Values from experiment

Task: give the experimental result for UO2SO4 (298 K).
Answer: standard entropy 154.8 J/(mol K)

Q: What standard entropy has been measured for FeTiO3 (R-3, ilmenite, 298.15 K)?
A: 108.63 J/(mol K).

Task: give the experimental result for Ru (298 K).
Answer: standard entropy 28.53 J/(mol K)

Q: What standard entropy has been measured for Al18B4O33 (orthorhombic, 298 K)?
A: 654 J/(mol K).